formula	unit cell (lab-measured)
CuK4(P3O9)2(H2O)4	a = 8.51 Å, b = 14.3 Å, c = 8.49 Å
Ca2P2O7 (P41, β)	a = 6.66 Å
FeWO4 (powder, wolframite)	b = 5.71 Å
As2S3 (D5f)	a = 11.48 Å, b = 9.58 Å, c = 4.22 Å
Sm2Fe17N2 (R-3m, Th2Zn17 type)	a = 8.73 Å, c = 12.63 Å
Na1.76Mg0.6Al10.35O17 (β''-Al2O3)	a = 5.62 Å, c = 33.59 Å
KPaO3 (cubic perovskite)	a = 4.34 Å
Cu2NiSn (Fm-3m, Cu2MnAl type)	a = 5.96 Å